Values from experiment

By experiment, one obtains for Li2MnF6 (powder, hexagonal) a unit cell of a = 8.42 Å, c = 4.59 Å.
By experiment, one obtains for SiO2 (α-tridymite, face-centred orthorhombic cell, California specimen, possibly impure) a unit cell of a = 9.91 Å, b = 17.18 Å, c = 81.57 Å.
By experiment, one obtains for P2O5 (R3c, metastable rhombohedral, hexagonal axes) a unit cell of a = 10.31 Å, c = 13.3 Å.
By experiment, one obtains for Mn2La8Si6O26 (apatite) a unit cell of a = 9.63 Å, c = 7.08 Å.
By experiment, one obtains for Mo6Se5Br3 a unit cell of a = 9.82 Å, c = 10.83 Å.
Measurements on CdGa2Te4 (I-4, defect chalcopyrite, 298 K) yield a unit cell of a = 6.093 Å, c = 11.81 Å.
Measurements on GaN (P63mc, wurtzite, along a) yield a unit cell of a = 3.189 Å.
By experiment, one obtains for Pb3Bi2S6 (lillianite, orthorhombic, synthetic, at 0.1 MPa) a unit cell of a = 13.54 Å, b = 20.637 Å, c = 4.11 Å.
By experiment, one obtains for EuO (fcc monoxide) a unit cell of a = 5.142 Å.
Measurements on BaSnO3 yield a unit cell of a = 4.117 Å.
By experiment, one obtains for Nd3Ru4Ge13 (Pm-3n, Pr3Rh4Sn13 type) a unit cell of a = 9.056 Å.
By experiment, one obtains for Cu2HgSnSe4 (tetragonal) a unit cell of a = 5.829 Å, c = 11.418 Å.
By experiment, one obtains for Y3Al5O12 (garnet) a unit cell of a = 12.01 Å.
Measurements on Ce0.7Sm0.3O2 (oxygen-deficient, O2-delta) yield a unit cell of a = 5.439 Å.
Measurements on La3Ba3Cu6O14 (larger tetragonal cell) yield a unit cell of a = 5.52 Å, c = 11.72 Å.
Measurements on NdFeAsO (tetragonal ZrCuSiAs type) yield a unit cell of a = 3.976 Å.